Measured properties

compound, source, bond length [Å]
"Xe (Fm-3m, fcc, very low temperature, for Xe-Xe)", lab-measured, 4.3
"CuAu (P4/mmm, tP4-CuAu, for Au-Au)", lab-measured, 2.8
"Mg1.93Mn1.07BO5 (Pbam, ludwigite, for B-O)", lab-measured, 1.4
"KAl3Si3O10(OH)2 (C2/c, powder, muscovite 2M1, mean over tetrahedral site T2, shared by Si and Al, for Si-O, 293 K)", lab-measured, 1.7
"Co0.77Gd0.23 (amorphous, film, sputtered; same peak positions assigned across Co-Gd compositions 77-23 and 68-32, for Gd-Gd)", lab-measured, 3.5
"Mn (Im-3m, δ, phase stable above 1410 K, for Mn-Mn)", lab-measured, 2.7
"Mn3O4 (spinel, for Mn-O)", lab-measured, 2
"VB2 (P6/mmm, AlB2 type, for B-B)", lab-measured, 1.7
"LiAg2(NO2)3 (C2/c, shortest, to disordered nitrite, for Ag-O)", lab-measured, 2.4
"MgH2 (P42/mnm, α, rutile, equatorial H of the MgH6 octahedron, for Mg-H)", lab-measured, 2
"Na2UF8 (I4/mmm, preliminary result, for U-F)", lab-measured, 2.3
"RuAs2 (Pnnm, powder, marcasite, two of the six bonds, for Ru-As)", lab-measured, 2.4
"CaZn2P2 (P-3m1, CaAl2Si2 type, for Zn-P)", lab-measured, 2.4
"Y2O3 (Ia-3, cubic C-type (bixbyite), C2 site, longest of three pairs, for Y-O)", lab-measured, 2.3
"CaMgSi2O6 (C2/c, diopside, Ca-O(3) bond, shorter pair, for Ca-O)", lab-measured, 2.6
"MgSiN2 (Pna21, wurtzite-related, mean of 4 bonds, for Si-N)", lab-measured, 1.8